Experimental results

- Cu (fcc): stacking-fault energy (measured) 0.045 J/m²
- W2C: stacking-fault energy (measured) 0.09 J/m²
- Cu2NiZn (fcc, node analysis with core parameter 2): stacking-fault energy (measured) 0.033 J/m²
- Ni3Fe (disordered, disordered phase): stacking-fault energy (measured) 0.095 J/m²
- Cu0.706Zn0.294 (α): stacking-fault energy (measured) 0.014 J/m²
- Ni (intrinsic fault): stacking-fault energy (measured) 0.12 J/m²
- Ni (Fm-3m, fcc, intrinsic stacking fault): stacking-fault energy (measured) 0.12 J/m²
- Ge (Fd-3m, diamond cubic, extrinsic fault): stacking-fault energy (measured) 0.03 J/m²
- Ni75Al25 (complex stacking fault, from dislocation dissociation width): stacking-fault energy (measured) 0.24 J/m²
- MgAl2O4 (Fd-3m, (111) face, spinel, edge dislocations on {111}, deformed at 1800 °C, from dissociation width): stacking-fault energy (measured) 0.18 J/m²
- Ni (fcc): stacking-fault energy (measured) 0.13 J/m²
- Cu0.7Zn0.3 (fcc, 70-30 brass): stacking-fault energy (measured) 0.014 J/m²
- Cu0.7Zn0.3 (intrinsic fault, 298 K): stacking-fault energy (measured) 0.014 J/m²
- Au (fcc, intrinsic fault): stacking-fault energy (measured) 0.032 J/m²
- Ni3Al (Pm-3m, (111) face, L1_2, complex stacking fault (CSF)): stacking-fault energy (measured) 0.23 J/m²
- Au (ccp): stacking-fault energy (measured) 0.032 J/m²